[experimental] MnF2 (P42/mnm, rutile, 300 K): elastic constant C12 = 79.5 GPa